Values from experiment

SiO2 (high cristobalite) by measurement -> heat of fusion 9.6 kJ/mol
Ca by measurement -> heat of fusion 8 kJ/mol
V by measurement -> heat of fusion 21 kJ/mol
CoCl2 by measurement -> heat of fusion 44.8 kJ/mol
Mn by measurement -> heat of fusion 12.91 kJ/mol
W (Im-3m, bcc) by measurement -> heat of fusion 50 kJ/mol
NaCl by measurement -> heat of fusion 25.69 kJ/mol
H2O (ice, 273 K) by measurement -> heat of fusion 6.024 kJ/mol
AgNO3 by measurement -> heat of fusion 11.5 kJ/mol
Cd by measurement -> heat of fusion 6.17 kJ/mol
AgCl by measurement -> heat of fusion 12.97 kJ/mol
SiI4 (cubic) by measurement -> heat of fusion 19.7 kJ/mol
InCl by measurement -> heat of fusion 13 kJ/mol
SrBr2 by measurement -> heat of fusion 10 kJ/mol
PbCl2 by measurement -> heat of fusion 24.27 kJ/mol
NaFeO2 (γ, 1620 K) by measurement -> heat of fusion 49.2 kJ/mol